Values from experiment

As measured, Fe80P13C7 (amorphous, rapidly quenched ribbon) is found to have a Curie temperature of 340 °C.